Experimental results

formula, source, refractive index
"Sb2S3 (at 589 nm, stibnite, least principal value)", measured, 3.194